compound	linear thermal expansion coefficient (lab-measured) [10⁻⁶/K]
Be (commercial grade S-350)	11.7
Cu (408 K)	17.8